{"formula": "MgTi2O5 (congruent)", "source": "experimental", "melting point [°C]": 1652}
{"formula": "IOSO2F", "source": "experimental", "melting point [°C]": 51.5}
{"formula": "BaBiO3 (approximate, congruent, in air or oxygen, slightly oxygen deficient)", "source": "experimental", "melting point [°C]": 1125}
{"formula": "TaC (face-centred cubic)", "source": "experimental", "melting point [°C]": 3780}
{"formula": "H2S", "source": "experimental", "melting point [°C]": -84}
{"formula": "Ag2Cl(NO3) (incongruent)", "source": "experimental", "melting point [°C]": 200}
{"formula": "SbCl5", "source": "experimental", "melting point [°C]": 2.8}
{"formula": "BaAl12O19", "source": "experimental", "melting point [°C]": 1915}
{"formula": "SiBr2I2", "source": "experimental", "melting point [°C]": 38}
{"formula": "KBr", "source": "experimental", "melting point [°C]": 735}
{"formula": "CuP2", "source": "experimental", "melting point [°C]": 900}
{"formula": "HfSiO4 (I41/amd, zircon type (hafnon), incongruent)", "source": "experimental", "melting point [°C]": 1750}
{"formula": "Co2Si (β, congruent)", "source": "experimental", "melting point [°C]": 1332}
{"formula": "VC (incongruent, peritectic to graphite and liquid)", "source": "experimental", "melting point [°C]": 2700}
{"formula": "As4S4 (β)", "source": "experimental", "melting point [°C]": 321}
{"formula": "Na2SiO3", "source": "experimental", "melting point [°C]": 1089}
{"formula": "PuC", "source": "experimental", "melting point [°C]": 1654}
{"formula": "MgF2 (sellaite)", "source": "experimental", "melting point [°C]": 1266}
{"formula": "Mg12La (incongruent, peritectic decomposition)", "source": "experimental", "melting point [°C]": 640}
{"formula": "TiIr3 (incongruent, peritectic)", "source": "experimental", "melting point [°C]": 2115}
{"formula": "H2SO4(SO3)", "source": "experimental", "melting point [°C]": 34.8}
{"formula": "TlBr (Pm-3m, CsCl type)", "source": "experimental", "melting point [°C]": 480}
{"formula": "ReSi1.8 (congruent)", "source": "experimental", "melting point [°C]": 1940}
{"formula": "Cu2ZnSn3S8 (tetragonal, incongruent)", "source": "experimental", "melting point [°C]": 700}